Values from experiment

## KF (for K, 870 to 1100 K)
Experimental results
diffusion prefactor D0: 2 cm²/s

## V (for H)
Experimental results
diffusion prefactor D0: 0.00029 cm²/s

## Fe (Im-3m, α, for C)
Experimental results
diffusion prefactor D0: 0.0081 cm²/s

## Cd3Mg (ordered, for Cd, 327 to 363 K)
Experimental results
diffusion prefactor D0: 0.000112 cm²/s

## Fe (for Cr, 1048 to 1148 K)
Experimental results
diffusion prefactor D0: 2.53 cm²/s

## Ni (low-temperature regime, from jump frequencies in dilute Ni alloys, for D, 125 to 160 K)
Experimental results
diffusion prefactor D0: 0.00088 cm²/s

## Cd (initial alloy 4.0 at% Hg, for Hg, 429 to 475 K)
Experimental results
diffusion prefactor D0: 2.6 cm²/s

## Co0.49Ni0.51 (polycrystal, ferromagnetic region, for Co, 974 to 1072 K)
Experimental results
diffusion prefactor D0: 0.096 cm²/s

## KAlSi3O8 (C2/m, orthoclase, 40Ar, spherical grain model, natural orthoclase, for Ar, 773 to 1073 K)
Experimental results
diffusion prefactor D0: 0.00982 cm²/s

## U0.11Zr0.89 (polycrystal, for U, 1173 to 1338 K)
Experimental results
diffusion prefactor D0: 0.00075 cm²/s

## Fe (γ, for Mo, 1323 to 1633 K)
Experimental results
diffusion prefactor D0: 0.036 cm²/s

## Cd (for Au, along c, 448 to 583 K)
Experimental results
diffusion prefactor D0: 1.41 cm²/s

## Pb (for Au)
Experimental results
diffusion prefactor D0: 0.0041 cm²/s

## Fe (Im-3m, bcc, for N)
Experimental results
diffusion prefactor D0: 0.0047 cm²/s

## Ti (P63/mmc, hcp, for C)
Experimental results
diffusion prefactor D0: 5.11 cm²/s

## ZnS (for Mn, 773 to 1073 K)
Experimental results
diffusion prefactor D0: 2300 cm²/s